Experimental results

Na2Cr2O7 (after dehydration of the dihydrate) by measurement -> melting point 356 °C